Laboratory data

Researchers measured CuAlO2 (R-3m, delafossite) and found that its unit cell is a = 2.86 Å. Researchers measured Pu (I4/mmm, δ′, body-centred tetragonal) and found that its unit cell is a = 3.33 Å, c = 4.46 Å. When ZnAl2S4 (P63mc) is measured, the unit cell is a = 3.76 Å, c = 6.14 Å. Researchers measured Ga2GeSnS6 (orthorhombic) and found that its unit cell is a = 45.37 Å, b = 7.23 Å, c = 11.61 Å. Researchers measured K2Mg2V10O28(H2O)16 and found that its unit cell is a = 8.83 Å, b = 10.74 Å, c = 11.09 Å. Researchers measured Pr2Fe17 (R-3m, Th2Zn17 type) and found that its unit cell is a = 8.57 Å, c = 12.42 Å. Researchers measured Cu0.6Ge0.3Cr1.4Se3 (tetragonal, 70 mol% Cr2Se3) and found that its unit cell is a = 12.04 Å. Researchers measured Ti0.9761Ru0.0239 (α'' martensite (orthorhombic), metastable, quenched) and found that its unit cell is a = 3.02 Å, b = 4.98 Å, c = 4.67 Å.